Measured properties

Experiments find that GeSe3 (amorphous, 293 K) has a density of 4.4 g/cm³.
Experiments find that S (orthorhombic, 298 K) has a density of 2.1 g/cm³.
Experiments find that B4C (R-3m, trigonal) has a density of 2.5 g/cm³.
Experiment gives TaN (ε) a density of 14 g/cm³.
Experiment gives Cu5DyS4 (hexagonal Cu5RTe4 type) a density of 5.3 g/cm³.
Experiment gives FeOOH (γ, lepidocrocite) a density of 4.1 g/cm³.
Experiments find that HgTe (coloradoite, average value) has a density of 8 g/cm³.
Experiments find that MnBe(PO4)(OH) (P21/c, väyrynenite) has a density of 3.2 g/cm³.
Experiments find that Mo2B5 (rhombohedral-hexagonal, theoretical density) has a density of 7.5 g/cm³.
Experiment gives U0.569Zr0.431Al2 (Fd-3m, MgCu2 type (C15)) a density of 6.8 g/cm³.
Experiments find that BaCO3 (witherite, natural mineral, specific gravity) has a density of 4.3 g/cm³.
Experiment gives SiC (ceramic, sintered, mixed 4H/6H, powder with 0.6 wt% O) a density of 3.2 g/cm³.
Experiment gives CuCrSnSe4 (cubic, X-ray density) a density of 6 g/cm³.
Experiment gives SnTe (cubic) a density of 6.5 g/cm³.
Experiments find that Co3(AsO4)2(H2O)8 (erythrite) has a density of 3.1 g/cm³.
Experiments find that U (orthorhombic, 293 K) has a density of 19 g/cm³.
Experiment gives ZnIn2Te4 (I-4, thiogallate) a density of 5.8 g/cm³.
Experiment gives BaMnF4 (Cmc21) a density of 4.6 g/cm³.
Experiment gives Fe2TiO4 (Fd-3m, ulvöspinel, inverse spinel, X-ray density, 298 K) a density of 4.8 g/cm³.
Experiments find that Cu2O has a density of 6.1 g/cm³.
Experiments find that Na (Im-3m, bcc, solid just below melting point, approximate, 371 K) has a density of 0.95 g/cm³.
Experiment gives Ca2SiO4 (P-3m1, powder, α, 1773 K) a density of 3 g/cm³.
Experiments find that AgI (miersite) has a density of 5.6 g/cm³.
Experiments find that Fe3(AsO4)2(H2O)8 (symplesite, specific gravity) has a density of 3 g/cm³.
Experiments find that Fe2SiO4 (Pnma, fayalite, specific gravity) has a density of 4.4 g/cm³.
Experiment gives Cu0.706Zn0.294 (brass, 70 Cu 30 Zn by weight) a density of 8.6 g/cm³.
Experiment gives NaKLi4Al4Be3B10O27 (rhodizite) a density of 3.4 g/cm³.
Experiment gives CuIn3Te5 (F-43m, sphalerite, experimental, not X-ray) a density of 5.9 g/cm³.
Experiment gives S (rhombohedral) a density of 2.1 g/cm³.
Experiments find that HgSe (cubic, 298 K) has a density of 8.2 g/cm³.
Experiments find that Ba5Sb3 (P63/mcm, Mn5Si3 type) has a density of 5.2 g/cm³.
Experiments find that CoSbS (paracostibite) has a density of 6.9 g/cm³.